Laboratory data

| compound | Debye temperature [K], experimental |
|---|---|
| Ta (fit at T near theta/2, calorimetric) | 230 |
| Na (low-temperature value, T < theta/100, calorimetric) | 152 |
| Fe2SiO4 (Pnma, olivine, from Hill average of measured single-crystal elastic constants, elastic, 298 K) | 511.2 |
| V2O3 (calorimetric, 150 to 273 K) | 610 |
| Ba8Ga16Ge30 (clathrate, approximate, from displacement parameters of host framework atoms, n- and p-type nearly identical, diffraction) | 270 |
| Dy (calorimetric, 293 K) | 155 |
| SiO2 (coesite, from room-temperature elastic data, elastic, 298 K) | 676 |
| Si (Fd-3m, diamond, 300 K) | 640 |
| Mg (P63/mmc, hcp, low-temperature limit (0 K), calorimetric) | 405 |
| C (Fd-3m, diamond, calorimetric, 0 K) | 2246 |
| TiB (traces of TiB2, calorimetric) | 662 |
| Mo (from heat capacity near T = half theta, calorimetric) | 375 |